Reported measurements

- ZnSe (film, cubic, layer in ZnSe/HgS bilayer film, direct Tauc plot, optical absorption): optical gap (experimental) 2.63 eV
- WO3 (powder, UV-vis diffuse reflectance, 298 K): optical gap (experimental) 2.5 eV
- GaAs (amorphous, film, flash-evaporated, as-deposited, spectrophotometry and PDS): optical gap (experimental) 1.02 eV
- ZnBi2O6 (P42/mnm, trirutile, diffuse reflectance): optical gap (experimental) 1.53 eV
- ZnTe (approximate value, 298 K): optical gap (experimental) 2.2 eV
- NaAl(MoO4)2 (C2/c, ceramic, monoclinic, diffuse reflectance): optical gap (experimental) 4.5 eV
- ZnO (film, as-grown by chemical bath deposition, residual precursor species present, UV-Vis spectroscopy): optical gap (experimental) 3.2 eV
- Hg0.806Cd0.194Te (degenerate n-type, Burstein-Moss shifted, effective donors 2.2e16 cm-3, infrared transmission, 77 K): optical gap (experimental) 0.11 eV